Laboratory data

Ca3Mn2Ge3O12 (garnet) | measured | Néel temperature 13.85 K